formula & method & unit cell \\
\hline
VSe2 & experiment & c = 6.1 Å \\
Co2TiGe (Heusler) & experiment & a = 5.81 Å \\
IF7 (disordered phase, 163 K) & experiment & a = 6.28 Å \\
PrMn2Ge2 (I4/mmm, powder, ThCr2Si2 type) & experiment & a = 4.12 Å, c = 10.9 Å \\
Na2O (cubic) & experiment & a = 5.56 Å \\
Rb2NaInF6 (Fm-3m, cubic elpasolite) & experiment & a = 8.67 Å \\
Ag4MnSb2S6 (samsonite) & experiment & a = 10.29 Å, b = 8.05 Å, c = 6.61 Å \\
CaS (Fm-3m, NaCl type) & experiment & a = 5.67 Å \\
Cu3Ge (ε1, orthorhombic Ag3Sn type) & experiment & a = 2.65 Å, b = 4.55 Å, c = 4.19 Å \\
DyCl2 (SrI2 type) & experiment & a = 13.38 Å, b = 7.06 Å, c = 6.76 Å \\
Ni3C (R-3c, trigonal) & experiment & a = 4.58 Å, c = 12.99 Å \\
HgS (F-43m, zincblende) & experiment & a = 5.82 Å \\
CdBr2 (R-3m, CdCl2 type) & experiment & c = 18.84 Å \\
FeAsS (arsenopyrite type, 298 K) & experiment & b = 5.7 Å \\
Ca(BO2)2 & experiment & a = 6.21 Å, b = 11.61 Å, c = 4.28 Å \\
NdGaO3 (perovskite) & experiment & a = 5.43 Å, b = 5.5 Å, c = 7.71 Å \\